Au (Fm-3m, fcc, enthalpy of atomization) by measurement -> cohesive energy 87.5 kcal/mol
Ta (enthalpy of atomisation at 298 K, 298 K) by measurement -> cohesive energy 186.8 kcal/mol
TiO2 (experimental atomization energy) by measurement -> cohesive energy 458 kcal/mol
K2O (Fm-3m, antifluorite) by measurement -> cohesive energy 189.2 kcal/mol